composition	linear thermal expansion coefficient (measured) [10⁻⁶/K]
KNaCaTh(Si8O20) (tetragonal, along a, 298 K)	1.7